- SnO2 (at 22000 nm, cassiterite, natural crystal, in the basal plane): reflectance (measured) 17.8 %